Band gap
- RbV3Sb5: 0 eV
- palladium diantimonide: 0 eV